Values from experiment

## Au (printed as specific gravity, 273 K)
Lab-measured results
density: 19 g/cm³

## ZnSe (stilleite, cubic, 298 K)
Lab-measured results
density: 5.3 g/cm³

## SiO2 (α-quartz, X-ray density from cell)
Lab-measured results
density: 2.6 g/cm³

## KNd(SO4)2 (P-1, triclinic)
Lab-measured results
density: 3.7 g/cm³

## BaB2O4 (R3, β)
Lab-measured results
density: 3.8 g/cm³

## YbCl3(H2O)6
Lab-measured results
density: 2.6 g/cm³

## HfB2
Lab-measured results
density: 11 g/cm³

## EuLu2S4 (I-43d, Th3P4 type)
Lab-measured results
density: 7 g/cm³

## FeBr3 (hexagonal)
Lab-measured results
density: 4.5 g/cm³

## EuI2 (298 K)
Lab-measured results
density: 5.5 g/cm³

## C (graphite, ideal X-ray density)
Lab-measured results
density: 2.3 g/cm³

## CoSi2 (Fm-3m, C1)
Lab-measured results
density: 5 g/cm³